{"formula": "AlAsO4(H2O)2 (mansfieldite)", "source": "measured", "unit cell": "a = 10.08 Å, b = 9.76 Å, c = 8.72 Å"}
{"formula": "Li (Im-3m, bcc, 78 K)", "source": "measured", "unit cell": "a = 3.491 Å"}
{"formula": "(NH4)2FeF5(H2O) (298 K)", "source": "measured", "unit cell": "a = 10.491 Å, b = 8.09 Å, c = 7.997 Å"}
{"formula": "LiVO3 (tentative monoclinic cell, possibly triclinic)", "source": "measured", "unit cell": "b = 8.406 Å, c = 5.874 Å"}